Experimental results

## Tl5.6As15S25.3 (P21/c, imhofite, average, for As-S)
Measured results
bond length: 2.29 Å

## Zn5(CO3)2(OH)6 (hydrozincite, average over Zn sites, for Zn-O)
Measured results
bond length: 2.02 Å